Measured properties

Measurements on FeB (298.15 K) yield a heat capacity of 50 J/(mol K).

Measurements on Zr (crystal bar, 297 K) yield a heat capacity of 27 J/(mol K).

By experiment, one obtains for Mn2SiO4 (tephroite, 298 K) a heat capacity of 130 J/(mol K).

By experiment, one obtains for CaF2 (Fm-3m, fluorite, 293 K) a heat capacity of 69 J/(mol K).